Experiment gives MgRh2O4 (Fd-3m, spinel) a unit cell of a = 8.51 Å.
Experiment gives CsCuCl3 (α, hexagonal perovskite, 470 K) a unit cell of a = 7.229 Å, c = 6.149 Å.
Experiments find that YbB4 (tetragonal) has a unit cell of a = 7.04 Å, c = 4 Å.
Experiments find that Ce(Ti0.5Mo0.5)O4 (I41/a, scheelite) has a unit cell of a = 5.238 Å, c = 11.585 Å.
Experiment gives Sm0.4Zr0.6Fe10Si2 (I4/mmm, powder, ThMn12 type, nominal composition) a unit cell of a = 8.36 Å, c = 4.735 Å.
Experiment gives Pb2KNb5O15 (orthorhombic tungsten bronze) a unit cell of a = 17.754 Å, b = 18.014 Å, c = 7.83 Å.
Experiments find that NaAl(MoO4)2 (monoclinic) has a unit cell of b = 5.339 Å, c = 13.146 Å.
Experiment gives K2Sn(OH)6 (J1_2 type) a unit cell of a = 6.53 Å, c = 12.78 Å.